Measurements on Fe54.5Pt45.5 (film) yield a Curie temperature of 455 °C.